Measured properties

[lab-measured] CsHgGdSe3 (orthorhombic, calculated from X-ray cell, 153 K): density = 6.405 g/cm³
[lab-measured] Nd2SnS5 (orthorhombic, calculated from X-ray cell): density = 5.504 g/cm³
[lab-measured] KMg2Al2Ti(PO4)4(OH)3(H2O)15 (mantienneite, orthorhombic, calculated from X-ray cell): density = 2.25 g/cm³
[lab-measured] CuSeO3(H2O)2 (P21/c, clinochalcomenite): density = 3.28 g/cm³
[lab-measured] PbCuCl2(OH)2 (percylite): density = 5.25 g/cm³
[lab-measured] Hf3Ni2Si3 (Cmcm, orthorhombic, X-ray density): density = 9.97 g/cm³
[lab-measured] Mn3O4 (hausmannite): density = 4.76 g/cm³
[lab-measured] Te (A8): density = 6.23 g/cm³
[lab-measured] KAlSi3O8 (C2/m, orthoclase, natural mineral, Spain): density = 2.556 g/cm³
[lab-measured] NiSO4(H2O)6: density = 2 g/cm³
[lab-measured] Na0.95Ca0.05Al1.05Si2.95O8 (albite, from specific gravity): density = 2.61 g/cm³
[lab-measured] BaCO3 (witherite, natural mineral, specific gravity): density = 4.3 g/cm³
[lab-measured] NpF4 (monoclinic): density = 6.8 g/cm³
[lab-measured] Pb2V2Se2O11 (triclinic, calculated from X-ray cell): density = 5.914 g/cm³
[lab-measured] Bi (solid phase): density = 9.8 g/cm³
[lab-measured] CuF2(H2O)2: density = 2.934 g/cm³
[lab-measured] RbBr (300 K): density = 3.35 g/cm³
[lab-measured] CoO (Fm-3m, rock salt, X-ray density, 295 K): density = 6.394 g/cm³
[lab-measured] Ag2In2SiSe2.94S3.06 (monoclinic, calculated from X-ray cell): density = 5.042 g/cm³
[lab-measured] (NH4)3VS4: density = 1.62 g/cm³
[lab-measured] Mg2Sn (solid at melting point, 1051 K): density = 3.45 g/cm³
[lab-measured] Ag2BaSnSe4 (orthorhombic, calculated from X-ray cell): density = 5.941 g/cm³
[lab-measured] CuS (covellite, synthetic): density = 4.671 g/cm³
[lab-measured] Pt(NH3)2Cl4 (C2/m, cis): density = 3.51 g/cm³
[lab-measured] Bi2TeO5 (Aem2, smirnite): density = 7.78 g/cm³
[lab-measured] Ca3Al2(SiO4)3 (Ia-3d, grossular, tsavorite, trace V and Cr): density = 3.68 g/cm³
[lab-measured] S (oblique (monoclinic)): density = 1.96 g/cm³
[lab-measured] NH4NiCl3(H2O)6 (monoclinic): density = 1.645 g/cm³
[lab-measured] Tb (293 K): density = 8.267 g/cm³
[lab-measured] Mg2SiO4 (olivine): density = 3.27 g/cm³
[lab-measured] P2O5 (amorphous): density = 2.37 g/cm³
[lab-measured] PbS (Fm-3m, galena, mineral, specific gravity): density = 7.5 g/cm³